Reported measurements

Al2O3 (at 589 nm, corundum, single listed index) was studied experimentally, and its refractive index equals 1.8.